Values from experiment

[measured] Pt0.779Rh0.221: density = 19.64 g/cm³
[measured] SiC (P63mc, 4H, 288 K): density = 3.208 g/cm³
[measured] Ta (bcc): density = 16.65 g/cm³
[measured] Au0.863Ag0.137: density = 18.1 g/cm³
[measured] SnS (Pnma, herzenbergite, calculated from cell): density = 5.197 g/cm³
[measured] Ba3Fe2Fe24O41 (Z-type hexaferrite): density = 5.33 g/cm³
[measured] BeI2 (298 K): density = 4.32 g/cm³
[measured] Li(NH3)4 (cubic, derived from measured hexagonal density, latent heat and pressure shift of transition): density = 0.53 g/cm³
[measured] PbO2 (Pbcn, scrutinyite, X-ray density): density = 9.867 g/cm³
[measured] Sr3Ga2As4 (calculated from X-ray cell, 200 K): density = 4.847 g/cm³
[measured] Ni0.744Fe0.214Cr0.042 (75.5Ni-20.7Fe-3.8Cr by weight, slowly cooled): density = 8.56 g/cm³
[measured] Rb (140 K): density = 1.59 g/cm³
[measured] HoFe11Ti (I4/mmm, ThMn12 type, theoretical density from lattice constants): density = 7.9126 g/cm³
[measured] K2ReH9 (observed density): density = 3.07 g/cm³
[measured] Fe (polycrystal, electrolytic iron, vacuum melted, annealed; printed as specific gravity): density = 7.883 g/cm³
[measured] WCoB (Pnma): density = 13.69 g/cm³